Values from experiment

## KTa0.58Nb0.42O3
Experimental results
ferroelectric Curie temperature: 41 °C

## PbFe0.5Nb0.5O3 (ceramic, approximate value, from dielectric anomaly)
Experimental results
ferroelectric Curie temperature: 98 °C

## Sr1.95Ca0.05Bi4Ti5O18 (ceramic, textured ceramic)
Experimental results
ferroelectric Curie temperature: 310 °C

## PbMg0.225Nb0.45Ti0.325O3 (ceramic, 98% <001> textured, 1% BaTiO3 template)
Experimental results
ferroelectric Curie temperature: 160 °C

## CaBi4Ti4O15 (ceramic)
Experimental results
ferroelectric Curie temperature: 800 °C

## Bi2WO6 (approximate)
Experimental results
ferroelectric Curie temperature: 950 °C

## Bi3.99Ti2.98V0.02O12 (ceramic)
Experimental results
ferroelectric Curie temperature: 679 °C

## Bi4Ti3O12 (ceramic, bismuth layer-structured, m = 3)
Experimental results
ferroelectric Curie temperature: 683 °C

## NH4Fe(SO4)2(H2O)12 (alum)
Experimental results
ferroelectric Curie temperature: -185 °C

## BaTiO3 (perovskite, cubic m3m to tetragonal 4mm)
Experimental results
ferroelectric Curie temperature: 120 °C

## Pb(Yb0.275Nb0.275Ti0.45)O3 (perovskite, Ba-doped)
Experimental results
ferroelectric Curie temperature: 325 °C

## LiNbO3 (approximate, varies with Li2O content)
Experimental results
ferroelectric Curie temperature: 1170 °C

## PbZr0.52Ti0.48O3 (film, polycrystalline sputtered film, composition of target)
Experimental results
ferroelectric Curie temperature: 325 °C

## SbSI (approximate value)
Experimental results
ferroelectric Curie temperature: 20 °C

## BaTiO3 (ceramic, perovskite, pure ceramic)
Experimental results
ferroelectric Curie temperature: 130 °C

## Na0.7Pb0.15NbO3 (perovskite, solubility limit, x = 0.30)
Experimental results
ferroelectric Curie temperature: 200 °C